[lab-measured] Fe2.32Ti0.68O4 (Fd-3m, spinel, K1, 298 K): magnetic anisotropy constant = 0.0018 MJ/m³
[lab-measured] Co (uniaxial, 298 K): magnetic anisotropy constant = 0.41 MJ/m³